Al2O3 (ceramic, microwave dielectric ceramic) by measurement -> static permittivity 10
Ca0.85Nd0.1TiO3 (ceramic, at microwave frequencies) by measurement -> static permittivity 141